LaNi
Gap: 0 eV

NaLa(WO4)2
Gap: 4.07 eV